Reported measurements

| composition | density [g/cm³], experimental |
|---|---|
| NaMgF3 (perovskite (orthorhombic), 298 K) | 3.1 |
| Ca4MgB12As2O28(H2O)18 (teruggite) | 2.1 |
| YB6 (Pm-3m, cubic) | 3.7 |
| Cd (listed as specific gravity) | 8.7 |
| Pd5As (monoclinic) | 11 |
| TiO2 (P42/mnm, rutile, pigment, specific gravity) | 4.2 |
| LiZnVO4 (Fd-3m, spinel, high-pressure spinel form) | 4.3 |
| KFe(SO4)2 (C2/m, yavapaiite, calculated from the cell) | 2.9 |
| Na2Mn5FeAl(PO4)6 (bobfergusonite, monoclinic) | 3.6 |
| Zn (hexagonal, 450 K) | 7 |
| B2O3 | 2.6 |
| Pb(UO2)(SiO4)(H2O) (P21/c, kasolite, X-ray density) | 6.5 |
| LiNbO3 (congruent composition, 48.5 mol% Li2O) | 4.6 |
| NaAlSi2O6 (jadeite) | 3.4 |
| BN (hexagonal (α)) | 2.2 |
| NiPdCl6(H2O)6 (hexagonal) | 2.4 |
| La2Se3 (cubic, theoretical density) | 6.2 |
| ZrSe2 (hexagonal) | 5.5 |
| TiC | 4.9 |
| FeOF (P42/mnm, rutile, X-ray density) | 4.6 |
| Cu9Fe9S16 (mooihoekite, tetragonal) | 4.4 |
| HgS (cinnabar, from specific gravity) | 8.1 |
| In4(P2S6)3 (monoclinic, low-temperature, calculated from X-ray cell) | 3.2 |
| Na2SO3 | 2.6 |